{"formula": "Fe (powder, α, unreacted iron in ball-milled mixture with SnO2, for Fe, 298 K)", "source": "measured", "hyperfine field [T]": 33}
{"formula": "Fe3B (powder, tetragonal, site 3; component in ball-milled powder mixture, for Fe, 298 K)", "source": "measured", "hyperfine field [T]": 21.2}
{"formula": "YCo2Fe2B (2c site, for Fe, 78 K)", "source": "measured", "hyperfine field [T]": 18.52}
{"formula": "BaFe12O19 (polycrystal, M-type hexaferrite, 4f2 site, for Fe, 298 K)", "source": "measured", "hyperfine field [T]": 51.2}
{"formula": "TbMn6Sn5.4Ga0.6 (Sn-2d site, moments perpendicular to c, for Sn, 200 K)", "source": "measured", "hyperfine field [T]": 25.18}
{"formula": "Fe (Im-3m, bcc α, for Fe)", "source": "measured", "hyperfine field [T]": 33.8}
{"formula": "CaMnO3 (from nuclear hyperfine heat-capacity term, for Mn)", "source": "measured", "hyperfine field [T]": 27.6}
{"formula": "YFeO3 (powder, perovskite, in milled and annealed mixture with hematite, for Fe, 298 K)", "source": "measured", "hyperfine field [T]": 49.7}
{"formula": "Fe3O4 (Fd-3m, powder, magnetite, spinel, tetrahedral A site, Fe3+; steam generator corrosion product, sample L789, for Fe)", "source": "measured", "hyperfine field [T]": 49}
{"formula": "Pr2Fe17 (R-3m, Th2Zn17 type, 9d site, second of two inequivalent sextets, for Fe, 225 K)", "source": "measured", "hyperfine field [T]": 22.7}
{"formula": "Mg0.668Mn0.332Fe2O4 (powder, for Fe)", "source": "measured", "hyperfine field [T]": 43.6}
{"formula": "MgFe2O4 (ceramic, B site, slow-cooled, for Fe, 298 K)", "source": "measured", "hyperfine field [T]": 49.6}
{"formula": "FePO4 (Cmcm, powder, ε, orthorhombic CrVO4 type, refit of digitized spectrum, for Fe, 4.2 K)", "source": "measured", "hyperfine field [T]": 51.45}
{"formula": "BaFe12O19 (P63/mmc, polycrystal, magnetoplumbite, 12k octahedral site, for Fe, 298 K)", "source": "measured", "hyperfine field [T]": 41.1}
{"formula": "TbCo3FeB (6i2 site, for Fe, 85 K)", "source": "measured", "hyperfine field [T]": 14.5}
{"formula": "Fe3P (powder, tetragonal, subspectrum SS7, ball-milled nanocrystalline multiphase powder, for Fe)", "source": "measured", "hyperfine field [T]": 15.5}
{"formula": "NaFe4Sb12 (filled skutterudite, for Sb)", "source": "measured", "hyperfine field [T]": 1.04}
{"formula": "Fe3Al (DO3, A site, for Fe, 300 K)", "source": "measured", "hyperfine field [T]": 22.9}
{"formula": "Ni0.25Zn0.75Fe2O4 (spinel, A-site, approximate, for Fe, 4.2 K)", "source": "measured", "hyperfine field [T]": 51.5}
{"formula": "Fe0.25Co0.75 (polycrystal, α, bcc, average field, α phase of two-phase alloy, about 0.4 at% Nb dissolved, nominal Co fraction, for Fe, 300 K)", "source": "measured", "hyperfine field [T]": 33.4}
{"formula": "FeNi (P4/mmm, L1_0, ordered phase, Santa Catharina meteorite, for Fe)", "source": "measured", "hyperfine field [T]": 29.1}
{"formula": "Cs2Np(NO3)6 (for Np, 4.2 K)", "source": "measured", "hyperfine field [T]": 107}
{"formula": "YBa2Cu3O6 (Cu(2) site, antiferromagnetic state, independent of oxygen content, for Cu)", "source": "measured", "hyperfine field [T]": 7.95}
{"formula": "CaMnO3 (for Mn)", "source": "measured", "hyperfine field [T]": 27.6}